Laboratory data

| formula | elastic constant C12 [GPa], lab-measured |
|---|---|
| CsAl(SO4)2(H2O)12 (alum) | 15 |
| NaCl (300 K) | 13 |
| HgTe (F-43m, zinc blende, 300 K) | 37 |
| Gd3Ga5O12 (Ia-3d, garnet) | 116 |